compound, source, unit cell
TaB2 (hexagonal), experimental, "a = 3.1 Å, c = 3.3 Å"
Co(OH)Br (β-Zn(OH)Cl type), experimental, "a = 5.9 Å, b = 6.7 Å, c = 11.86 Å"
ZrN (fcc), experimental, a = 4.57 Å
InN (300 K), experimental, a = 3.53 Å
"Pt (Fm-3m, fcc, 100 K)", experimental, a = 3.92 Å
Rb2Sb8S12(S2)(H2O)2, experimental, b = 25.4 Å
"Ni12P5 (LT, as-cast multiphase sample, 0.1-0.2 at.% Sn)", experimental, c = 5.07 Å
"CaO2(H2O2)2 (α, monoclinic)", experimental, "a = 8.15 Å, b = 5.67 Å, c = 8.06 Å"